Values from experiment

formula & method & linear thermal expansion coefficient [10⁻⁶/K] \\
\hline
U0.927Gd0.073O1.964 (ceramic, UO2 with 5 wt% Gd2O3, 298 to 1173 K) & experiment & 10.67 \\